Reported measurements

Na3BP2 (monoclinic) | lab-measured | density 1.696 g/cm³
PbAl3(AsO4)(SO4)(OH)6 (R-3m, hidalgoite, X-ray density) | lab-measured | density 4.24 g/cm³
Al2O3 (α, true density, gray fused alumina) | lab-measured | density 3.98 g/cm³
Cu2SnS3 (tetragonal, experimental, not X-ray) | lab-measured | density 4.62 g/cm³
CaCl2(H2O)6 (antarcticite) | lab-measured | density 1.68 g/cm³
InBr3 (298 K) | lab-measured | density 4.74 g/cm³
FeTiO3 (R-3, ilmenite, 298 K) | lab-measured | density 4.79 g/cm³
Cu (oxygen-free, hardened) | lab-measured | density 8.9 g/cm³
PbWO4 (stolzite, tetragonal) | lab-measured | density 8.411 g/cm³
Ba3NaSi2B7O16(OH)4 (C2/c, garrelsite, calculated from X-ray cell) | lab-measured | density 3.89 g/cm³
Na2MnCl4 (Pbam, Sr2PbO4 type) | lab-measured | density 2.53 g/cm³
Ca3Al2Si3O12 (grossular) | lab-measured | density 3.6 g/cm³
K2BaSnTe4 (cubic, calculated from X-ray cell) | lab-measured | density 4.745 g/cm³
Na2AlSi3O8(OH) (ussingite) | lab-measured | density 2.51 g/cm³
Cu5ErSe4 (hexagonal, Cu5RTe4 type) | lab-measured | density 6.6 g/cm³
Zn3P2 (P42/nmc, tetragonal, calculated from crystal structure) | lab-measured | density 4.54 g/cm³
Mn3B4 (orthorhombic, theoretical density) | lab-measured | density 5.98 g/cm³
CaBr2 | lab-measured | density 3.354 g/cm³
Ca(H2PO4)2 (P-1, triclinic) | lab-measured | density 2.58 g/cm³
Y3Fe5O12 (garnet) | lab-measured | density 5.165 g/cm³
CeO2 (fcc) | lab-measured | density 7.2 g/cm³
SiO2 (amorphous, silica glass (lechatelierite)) | lab-measured | density 2.19 g/cm³
Te (293 K) | lab-measured | density 6.247 g/cm³
Mn2Si2O6 (P21/c, primitive clinopyroxene) | lab-measured | density 3.819 g/cm³